Ce (γ, to α phase, average of forward and reverse) by measurement -> transition pressure 0.69 GPa
SmTe (Fm-3m, NaCl type, to tetragonal distorted CsCl structure, approximate, 298 K) by measurement -> transition pressure 11 GPa
K (oP8-MnP type (K-IV), to tI4-Sn type (K-V), 298 K) by measurement -> transition pressure 90 GPa
CaMg(CO3)2 (dolomite-II, to triclinic dolomite-III, on compression) by measurement -> transition pressure 35 GPa
NiCoCrFe (fcc, to hcp, methanol-ethanol medium) by measurement -> transition pressure 14 GPa
H2O (ice VII, to ice X (symmetric hydrogen bonds); approximate, from mode frequencies extrapolated below 700 cm-1, 298 K) by measurement -> transition pressure 62 GPa
Si (primitive hexagonal, upper stability limit, followed by hexagonal close-packed structure) by measurement -> transition pressure 38 GPa
NH4NO3 (I, to II, 437.7 K) by measurement -> transition pressure 0.49 GPa